Q: What cohesive energy has been measured for Au (heat of sublimation)?
A: 3.8 eV per atom.

Q: What cohesive energy has been measured for Co9S8?
A: 4.2 eV per atom.

Task: give the experimental result for Ge (Fd-3m, diamond, 0 K).
Answer: cohesive energy 3.9 eV per atom

Task: give the experimental result for Mo (Im-3m, bcc).
Answer: cohesive energy 6.8 eV per atom

Q: What cohesive energy has been measured for Cr2N (hexagonal, atomization enthalpy at 298 K, 298 K)?
A: 4.8 eV per atom.

Q: What cohesive energy has been measured for Nb (0 K)?
A: 7.9 eV per atom.

Task: give the experimental result for SbF3.
Answer: cohesive energy 3.7 eV per atom

Q: What cohesive energy has been measured for Co (standard sublimation enthalpy)?
A: 4.4 eV per atom.

Task: give the experimental result for CaCl2.
Answer: cohesive energy 4.2 eV per atom

Task: give the experimental result for FeCl2.
Answer: cohesive energy 3.5 eV per atom

Q: What cohesive energy has been measured for Ag (fcc)?
A: 3 eV per atom.

Q: What cohesive energy has been measured for KI?
A: 2.7 eV per atom.